Experimental results

Task: give the experimental result for Ho (paramagnet to helical antiferromagnet).
Answer: Néel temperature 133 K